Measured properties

When GaAs (film, (100) face, epitaxial Al on As-stabilized MBE surface, with Al, 298 K) is measured, the Schottky barrier for electrons is 0.66 eV.
Researchers measured SiO2 (amorphous, film, metal Fermi level to SiO2 conduction band edge, MOS structure, with Ni) and found that its Schottky barrier for electrons is 3.65 eV.
Researchers measured GaAs (n-type, apparent barrier, annealed at 200 C, inhomogeneous interface, with Al) and found that its Schottky barrier for electrons is 0.76 eV.
Researchers measured Si (n-type, typical value, with Al) and found that its Schottky barrier for electrons is 0.69 eV.
Researchers measured SiC (P63mc, (000-1) face, 4H, n-type, with Ni) and found that its Schottky barrier for electrons is 1.9 eV.
When SiC (P63mc, (0001) face, 4H, as deposited, with Ni) is measured, the Schottky barrier for electrons is 1.7 eV.
When GaAs ((100) face, n-type, 20 A Se interlayer, with Au) is measured, the Schottky barrier for electrons is 0.97 eV.
When Ge (n-type, highest reported value, with In, 300 K) is measured, the Schottky barrier for electrons is 0.64 eV.
When Si (n-type, approximate value, with Al) is measured, the Schottky barrier for electrons is 0.7 eV.
Researchers measured Ge ((100) face, apparent barrier, ideality factor 1.49, Ge-rich interlayer at contact, with NiGe) and found that its Schottky barrier for electrons is 0.5 eV.
When GaP (n-type, contact without grown oxide, with Au) is measured, the Schottky barrier for electrons is 1.3 eV.
Researchers measured Si (chemically prepared surface, with Mo, 300 K) and found that its Schottky barrier for electrons is 0.57 eV.
When Si (n-type, ~0.5 ohm cm, with Ag) is measured, the Schottky barrier for electrons is 0.79 eV.
Researchers measured SiC (F-43m, film, (100) face, 3C, grown on Si, with Au) and found that its Schottky barrier for electrons is 0.87 eV.
Researchers measured Si (n-type Si, silicide formed by reacting pure metal film on Si, with Pd2Si) and found that its Schottky barrier for electrons is 0.74 eV.
When CdSe (n-type, with Ag, 300 K) is measured, the Schottky barrier for electrons is 0.43 eV.